Values from experiment

formula, source, static permittivity
"ZnO (film, hexagonal, clamped, along c)", experimental, 8.8
"YFeO3 (real part, at submillimetre wavelengths (100-1000 GHz), near AF-mode AFMR, along b, 300 K)", experimental, 22